Values from experiment

| composition | unit cell, measured |
|---|---|
| Cs2KLaF6 (Fm-3m, cubic elpasolite) | a = 9.65 Å |
| EuCl2 (Fm-3m, cubic high-temperature) | a = 7.15 Å |
| Ca4MgAl5Si6O21(OH)7 (pumpellyite) | a = 8.825 Å, b = 5.875 Å, c = 19.1 Å |
| KYO2 (R-3m, α-NaFeO2 type) | a = 3.47 Å, c = 18.6 Å |
| Na2RbC60 (powder, fcc) | a = 14.091 Å |
| Cr7C3 (polycrystal, neutron irradiated, 10^20 n/cm2) | a = 14.017 Å, c = 4.534 Å |
| Li2BeF4 (R-3, H1_3 type) | a = 13.19 Å, c = 8.87 Å |
| GdFe2 (Fd-3m, MgCu2 type (C15)) | a = 7.39 Å |
| TbBi (Fm-3m, NaCl type) | a = 6.276 Å |
| YSi (CaSi type) | a = 4.25 Å, b = 10.526 Å, c = 3.826 Å |
| Ca2(BN2)Cl (orthorhombic) | b = 3.891 Å |
| CuLuS2 (orthorhombic CuErS2 type) | a = 6.2 Å, b = 13.43 Å, c = 3.86 Å |